Values from experiment

compound	electron mobility (experimental) [cm²/(V s)]
GaAs (F-43m, zincblende, lattice (intrinsic) mobility, 300 K)	8600
GaAs (film, n-type, vapor phase epitaxial, 3.14e15 cm-3 carriers at 300 K, Hall, 77 K)	33800
Hg0.8Cd0.2Te (5e+16 carriers per cm³, n-type, as grown, highly compensated, nominal composition, Hall, 77 K)	6000
NbO2 (low-temperature phase (distorted rutile), along a, Hall, 435 K)	0.6
GaP (film, n-type, LPE layer, undoped, O contamination avoided, Hall, 1000 K)	12
SiC (P63mc, 6H, low doping, in the basal plane, 298 K)	450
Al0.087Ga0.913As (film, n-type, OMVPE epitaxial layer, Hall, 77 K)	22000
SiC (4H)	750
Ga2O3 (film, β, highest value, MOCVD homoepitaxial film, 298 K)	184
GaAs (film, 6e+18 carriers per cm³, n-type, Si-doped)	1400
InP (n-type, Si-implanted layer, 1.8e17 cm-3 Si, annealed, Fe-doped substrate, lowest-Fe ingot, Hall, 77 K)	3600
GaN (P63mc, 1e+16 carriers per cm³, wurtzite, n-type, unintentionally doped, good-quality sample, 298 K)	900